Reported measurements

## Ba2FeMoO6 (Fm-3m, polycrystal, double perovskite, high-field value, low temperature)
Lab-measured results
saturation moment per atom: 0.3 μB

## LuFe10Mo2 (I4/mmm, ThMn12 type, 4.2 K)
Lab-measured results
saturation moment per atom: 0.815 μB

## Mn4N (fcc)
Lab-measured results
saturation moment per atom: 0.228 μB

## Ni0.7Fe2.3O4 (10 K)
Lab-measured results
saturation moment per atom: 0.3919 μB

## Co2HfAl (Heusler)
Lab-measured results
saturation moment per atom: 0.205 μB

## Y3Co3Ni10B2 (in 5 T, sample with YCo5 and YCo4B impurities, 5 K)
Lab-measured results
saturation moment per atom: 0.133 μB

## Gd3Rh2 (polycrystal, at 60 kOe, 1.5 K)
Lab-measured results
saturation moment per atom: 4.11 μB

## Ni0.952Ti0.048 (extrapolated to 0 K)
Lab-measured results
saturation moment per atom: 0.43 μB

## LaCo4B (P6/mmm, CeCo4B type)
Lab-measured results
saturation moment per atom: 0.533 μB

## RuY1.5Ce0.5Sr2Cu2O10 (Ru-1222, per Ru, extrapolated to infinite field, weak ferromagnet, 5 K)
Lab-measured results
saturation moment per atom: 0.0441 μB

## Gd2Co14B (4.2 K)
Lab-measured results
saturation moment per atom: 0.318 μB

## Co0.3Ni0.4Fe2.3O4 (10 K)
Lab-measured results
saturation moment per atom: 0.4571 μB

## Fe2O3 (γ (maghemite), cubic)
Lab-measured results
saturation moment per atom: 0.48 μB

## NiFe2O4 (Fd-3m, inverse spinel, from saturation magnetization at 0 K)
Lab-measured results
saturation moment per atom: 0.329 μB

## YCo2 (amorphous, film, 4.2 K)
Lab-measured results
saturation moment per atom: 1.07 μB

## Fe80B20 (amorphous, as-quenched ribbon, 4.2 K)
Lab-measured results
saturation moment per atom: 1.59 μB